Values from experiment

In the laboratory, Zr (ideal, residual resistivity subtracted, 295 K) shows a resistivity of 42.4 μΩ cm.

According to lab measurements, Cu0.978Ni0.022 (nominal composition, converted from wt%) has a resistivity of 4.99 μΩ cm.

In the laboratory, Ti (polycrystal, 200 K) shows a resistivity of 25.7 μΩ cm.

In the laboratory, Na (given as conductivity, 273 K) shows a resistivity of 4.27 μΩ cm.

According to lab measurements, ZrN (film, ion-plated hard coating) has a resistivity of 30 μΩ cm.

According to lab measurements, Sn (I41/amd, tetragonal, in the basal plane, 298 K) has a resistivity of 9.05 μΩ cm.

In the laboratory, Mo0.946Re0.054 (1773 K) shows a resistivity of 64.2 μΩ cm.

According to lab measurements, Cu4Al3 (ζ2, monoclinic, 293 K) has a resistivity of 11 μΩ cm.

In the laboratory, Tl (hexagonal, 293 K) shows a resistivity of 16.6 μΩ cm.

In the laboratory, Zr75Cu19Al6 (amorphous, film) shows a resistivity of 160 μΩ cm.

According to lab measurements, Rh (773 K) has a resistivity of 14.6 μΩ cm.

In the laboratory, Au3Cu (Pm-3m, ordered L1_2, phonon part only, residual resistivity subtracted, 298 K) shows a resistivity of 3.7 μΩ cm.

According to lab measurements, Al (200 K) has a resistivity of 1.587 μΩ cm.

According to lab measurements, Pb (Fm-3m, fcc, 295 K) has a resistivity of 20.8 μΩ cm.

In the laboratory, Cu (phonon part only, 298 K) shows a resistivity of 1.55 μΩ cm.

In the laboratory, NbC (298 K) shows a resistivity of 51.1 μΩ cm.

According to lab measurements, Pt0.747Ir0.253 (293 K) has a resistivity of 32.5 μΩ cm.

According to lab measurements, In (200 K) has a resistivity of 5.4 μΩ cm.

According to lab measurements, GdB4 (300 K) has a resistivity of 31.1 μΩ cm.

According to lab measurements, Ta (polycrystal, 99.9% pure wire, vacuum annealed at 1000 C, 353 K) has a resistivity of 15.91 μΩ cm.

In the laboratory, Ho (300 K) shows a resistivity of 78 μΩ cm.

In the laboratory, Cd (hcp, 273 K) shows a resistivity of 6.67 μΩ cm.

According to lab measurements, Ru (273 K) has a resistivity of 7.1 μΩ cm.

In the laboratory, NbGe2 (298 K) shows a resistivity of 118 μΩ cm.